Measured properties

Experiment gives Na0.25La0.75Mg0.25Ti0.75O3 (ceramic, orthorhombic perovskite) a unit cell of a = 5.524 Å, b = 5.539 Å, c = 7.806 Å.

Experiment gives Ba2Co9O14 (R-3m, powder) a unit cell of a = 5.694 Å, c = 28.905 Å.

Experiments find that GdB4 (P4/mbm, UB4 type) has a unit cell of a = 7.12 Å, c = 4.048 Å.

Experiments find that MnFe2O4 (spinel) has a unit cell of a = 8.507 Å.

Experiment gives NdVO4 (I41/amd, powder, zircon) a unit cell of a = 7.331 Å, c = 6.436 Å.

Experiments find that Pb3In6.67S13 (monoclinic) has a unit cell of b = 13.809 Å.

Experiment gives SiB6 (orthorhombic) a unit cell of a = 14.47 Å, b = 18.35 Å, c = 9.946 Å.

Experiments find that ErPO4 (I41/amd, xenotime) has a unit cell of a = 6.851 Å, c = 5.997 Å.

Experiments find that NiAl2O4 (Fd-3m, spinel) has a unit cell of a = 8.048 Å.

Experiment gives K0.17MoP2O7 (I41/a) a unit cell of a = 21.278 Å, c = 4.921 Å.

Experiment gives GdAs (Fm-3m, NaCl structure) a unit cell of a = 5.86 Å.

Experiments find that CaAl2O4 (powder, monoclinic) has a unit cell of a = 8.681 Å, b = 8.093 Å, c = 15.195 Å.

Experiment gives Fe3Th (PuNi3 type) a unit cell of c = 25.2 Å.

Experiment gives S (second fibrous sulfur S_omega1 (S_psi'), orthorhombic, partially stretched sample) a unit cell of a = 9.02 Å, b = 8.33 Å, c = 4.58 Å.

Experiment gives SmAlO3 (R-3c, high-temperature, LaAlO3 type, high-temperature phase, hexagonal axes) a unit cell of a = 5.341 Å, c = 12.99 Å.

Experiment gives NaAlSi3O8 (albite) a unit cell of a = 8.144 Å, b = 12.787 Å, c = 7.16 Å.

Experiments find that Au2AlHf3 (Fd-3m, powder, Ti2Ni type, alloy almost single phase) has a unit cell of a = 12.09 Å.

Experiments find that LiFe0.5Mn0.5O2 (LiFeO2 type) has a unit cell of a = 4.184 Å.

Experiment gives CrCl2 a unit cell of a = 6.64 Å.

Experiments find that (H3O)Fe3(SO4)2(OH)6 (hydronium jarosite, synthetic) has a unit cell of a = 7.347 Å.

Experiments find that PrAu2In (Im-3m, α-Fe type) has a unit cell of a = 3.524 Å.

Experiments find that SnS (herzenbergite) has a unit cell of a = 11.19 Å, b = 3.978 Å, c = 4.328 Å.

Experiments find that Cu2SiS3 (monoclinic sphalerite superstructure) has a unit cell of a = 11.51 Å.

Experiment gives In2Se3 (hexagonal) a unit cell of c = 19.28 Å.